Some typical values of the band gap are 0 eV for Co0.3333TiS2 and 2.0 eV for mercury thioindate.